Values from experiment

formula, source, refractive index
SrTiO3, lab-measured, 2.15
"CuAl6(PO4)4(OH)8(H2O)4 (at 589 nm, turquoise, triclinic, least principal value)", lab-measured, 1.61
"NH4H2PO4 (at 213.856 nm, along c)", lab-measured, 1.5674
"Al2O3 (film, at 633 nm)", lab-measured, 1.67
"KGd(SO4)2(H2O) (at 589 nm, middle principal value)", lab-measured, 1.581
"Ca(UO2)2(PO4)2(H2O)8 (at 589 nm, autunite, natural mineral, water content may vary, middle principal value)", lab-measured, 1.572
"ThO2 (film, at 300 nm, substrate 250 C)", lab-measured, 1.95
"(CaO)3(Fe2O3)(CaSO4)3(H2O)31 (at 589 nm, along c)", lab-measured, 1.492
"Ge (Fd-3m, at 14000 nm, diamond)", lab-measured, 4.0012
"InSb (F-43m, sphalerite, far infrared, below TO phonon (static), 298 K)", lab-measured, 4.22
"Pb0.86La0.14(Zr0.30Ti0.70)0.965O3 (ceramic, at 633 nm)", lab-measured, 2.59
"NH4H2PO4 (at 2000 nm, in the basal plane)", lab-measured, 1.468
SrTiO3 (nominal over transparency range), lab-measured, 2.31
C60 (at 630 nm), lab-measured, 2.2
"C (Fd-3m, diamond, in the visible)", lab-measured, 2.42
"PbNb4O11 (at 532.1 nm, along b, 298 K)", lab-measured, 2.4137
ZnSe (mid-IR optics), lab-measured, 2.4
"LiB3O5 (at 355 nm, middle principal value, 293 K)", lab-measured, 1.627
Cr (at 365 nm), lab-measured, 1.39
Pt (at 1000 nm), lab-measured, 3.42
"InN (P63mc, at 650 nm, wurtzite, at band gap wavelength)", lab-measured, 3.15
"Ca6Si3O11(OH)2 (at 589 nm, dellaite, greatest principal value)", lab-measured, 1.664
"K2Mg2(SO4)3 (P213, at 589 nm, langbeinite)", lab-measured, 1.534
"NH4NO3 (at 589 nm, ammonia-niter, orthorhombic, middle principal value)", lab-measured, 1.611